Mg (hcp) | measured | bulk modulus 36 GPa
Fe77B23 (amorphous, metallic glass, approximate value, 298 K) | measured | bulk modulus 163 GPa
NaF (from single-crystal elastic constants, 298 K) | measured | bulk modulus 49 GPa
Pd77.5Cu6Si16.5 (amorphous, metallic glass, derived from measured elastic constants, 298 K) | measured | bulk modulus 182 GPa
Ti (120 K) | measured | bulk modulus 109 GPa
Fe2SiO4 (isothermal, 500 K) | measured | bulk modulus 132 GPa
Fe (polycrystal, α) | measured | bulk modulus 159 GPa
ThC | measured | bulk modulus 125 GPa
Ca5(PO4)3F (fluorapatite) | measured | bulk modulus 98 GPa
GaSb (F-43m, zincblende) | measured | bulk modulus 57 GPa
CaAl2Si2O8 (P-1, anorthite P-1, isothermal, K' fixed at 4, Al-Si order parameter 0.87) | measured | bulk modulus 88 GPa
FeSO4(H2O)7 (Reuss value from measured single-crystal elastic constants, 298 K) | measured | bulk modulus 24 GPa
LiNbO3 (trigonal, Hill average of single-crystal constants, adiabatic, 293 K) | measured | bulk modulus 115 GPa
Xe (solid, low-temperature solid) | measured | bulk modulus 3.6 GPa
Ce3Pd20Ge6 (150 K) | measured | bulk modulus 138 GPa
MoN (δ, hexagonal) | measured | bulk modulus 345 GPa